Values from experiment

## U (300 K)
Measured results
shear modulus: 72 GPa

## W
Measured results
shear modulus: 159.3 GPa

## Ag
Measured results
shear modulus: 30 GPa

## Cu (polycrystal, annealed, approximate value, 298 K)
Measured results
shear modulus: 42.17 GPa

## V
Measured results
shear modulus: 46.1 GPa

## Cd (polycrystal, 298 K)
Measured results
shear modulus: 22.56 GPa

## CoO (polycrystal, cubic, polycrystal average from single-crystal data, 293 K)
Measured results
shear modulus: 70 GPa

## Pu (monoclinic)
Measured results
shear modulus: 43 GPa